Reported measurements

compound	density (measured) [g/cm³]
Al2O3 (R-3c, corundum, sapphire)	3.99
CaTiSiO5 (C2/c, sphene, 298 K)	3.523
Al(OH)3 (powder, specific gravity of commercial filler)	2.42
Pu5Ru3 (I4/mcm, W5Si3 type, X-ray density)	15.07
PbS (298 K)	7.59
Mg3(NH4)2(PO3OH)4(H2O)8 (P-1, hannayite, measured specific gravity)	2.03
CaCl2	2.154
CuBr2 (C2/m, monoclinic)	4.77
BaCsP3O9(H2O)2 (P21/c, X-ray density, 293 K)	3.284
Nd6Ge2.5S14 (hexagonal, Dy6Ge2.5S14 type)	4.89
LiAlSi4O10 (P2/c, petalite)	2.4
Bi2S3 (Pnma, bismuthinite)	6.78
Ge8Sb2Te11 (amorphous, experimental)	5.5
Sn (rounded value, 298 K)	7.3
CdNH4Cl3 (orthorhombic, 298 K)	2.93
Si3N4 (ceramic, β, hot-pressed)	3.1
BaCoO3 (P63/mmc, BaNiO3 type)	6.1
Ba(UO2)3(OH)4(SeO3)2(H2O)3 (Pmna, guilleminite)	4.88
SiO2 (amorphous, oxidized SiCl4 silica (type IV))	2.2
SnSe (orthorhombic)	6.18
S (Fddd, orthorhombic, calculated from X-ray cell)	2.076
Zr(OH)4 (amorphous, amorphous powder)	3.25
Mg3Si4O10(OH)2 (talc, natural, 298 K)	2.804
Ag2HgGeS4 (orthorhombic)	5.629